Measurements on CeVO3 yield a unit cell of a = 5.541 Å, b = 5.541 Å, c = 7.807 Å.
Measurements on Y4S3(Si2O7) yield a unit cell of a = 11.671 Å, c = 13.587 Å.